By experiment, one obtains for AlAs (at 577 nm, at the band gap energy) a refractive index of 3.178.
Measurements on As2Se3 (amorphous, at 6000 nm) yield a refractive index of 2.7773.
Measurements on Sn (film, at 1500 nm, white tin, 78 K) yield a refractive index of 2.09.
Measurements on LiNbO3 (R3c, at 600 nm, multidomain, along c) yield a refractive index of 2.2082.
By experiment, one obtains for Al6Si2O13 (3:2 mullite, approximate average index) a refractive index of 1.65.
Measurements on Na2K8(SO4)5 (at 589 nm, along c) yield a refractive index of 1.5.
By experiment, one obtains for KAlSi3O8 (at 589 nm, amazonstone (microcline), greatest principal value) a refractive index of 1.53.
Measurements on BaCl2 (α) yield a refractive index of 1.736.
Measurements on (UO2)6SO4(OH)10(H2O)5 (at 589 nm, meta-uranopilite, greatest principal value) yield a refractive index of 1.76.
By experiment, one obtains for EuCl3(H2O)6 (at 589.3 nm, monoclinic, least principal value) a refractive index of 1.5702.
By experiment, one obtains for KPb26Ag9Cu24Cl62(OH)48 (at 589 nm, boleite, along c) a refractive index of 2.03.
By experiment, one obtains for (NH4)2Zn(SO4)2(H2O)6 (P21/c, at 589 nm, least principal value) a refractive index of 1.489.